Measured properties

## Na2SeO3 (Se 3d (3/2, 5/2 unresolved), for Se)
Experimental results
core-level binding energy: 58.3 eV

## TmSb (4f, final state 2L17/2, relative to Fermi level, for Tm)
Experimental results
core-level binding energy: 11.2 eV

## CuO (O 1s, for O)
Experimental results
core-level binding energy: 529.6 eV

## MgO (1s, referenced to adventitious C 1s at 284.9 eV, for O)
Experimental results
core-level binding energy: 531.2 eV